Laboratory data

Q: What Debye temperature has been measured for K (high-temperature value, from about a third of theta to theta, resistivity)?
A: 110 K.